Al | measured | vacancy formation energy 0.6 eV
Cu (Fm-3m, fcc) | measured | vacancy formation energy 1.3 eV
Cs (bcc) | measured | vacancy formation energy 0.28 eV
Cr (bcc) | measured | vacancy formation energy 2.1 eV
Mg (hcp) | measured | vacancy formation energy 0.79 eV
Al (effective value from high-temperature linear fit, 750 to 925 K) | measured | vacancy formation energy 0.71 eV
Au (fcc) | measured | vacancy formation energy 0.9 eV
Pb (monovacancy enthalpy, suggested value) | measured | vacancy formation energy 0.5 eV
Mg | measured | vacancy formation energy 0.874 eV
Mg | measured | vacancy formation energy 0.89 eV
Zn (P63/mmc, hcp) | measured | vacancy formation energy 0.52 eV
Pb | measured | vacancy formation energy 0.48 eV
Cu (Fm-3m, fcc, labelled unrelaxed) | measured | vacancy formation energy 1.3 eV
Nb (Im-3m, bcc) | measured | vacancy formation energy 3.1 eV
Mg (P63/mmc, hcp) | measured | vacancy formation energy 0.79 eV
Ge (Fd-3m, diamond) | measured | vacancy formation energy 2.8 eV
Cd (P63/mmc, hcp) | measured | vacancy formation energy 0.47 eV
Au (Fm-3m, fcc) | measured | vacancy formation energy 0.98 eV
Cu (monovacancy formation enthalpy) | measured | vacancy formation energy 1.3 eV
Ta (Im-3m, bcc) | measured | vacancy formation energy 3.1 eV
Ni (for Ni) | measured | vacancy formation energy 1.7 eV
Ta (bcc) | measured | vacancy formation energy 2.95 eV
Au (recommended value) | measured | vacancy formation energy 0.95 eV
Cs (Im-3m, bcc, for Cs) | measured | vacancy formation energy 0.35 eV
Fe (Im-3m, bcc) | measured | vacancy formation energy 1.8 eV
Ag | measured | vacancy formation energy 1.03 eV
Cu (activation enthalpy, monovacancy) | measured | vacancy formation energy 1.29 eV
Au (fcc) | measured | vacancy formation energy 0.98 eV
Ni (two-state trapping model analysis) | measured | vacancy formation energy 1.54 eV
Ni | measured | vacancy formation energy 1.81 eV
Ge | measured | vacancy formation energy 2 eV
Cu | measured | vacancy formation energy 1.2 eV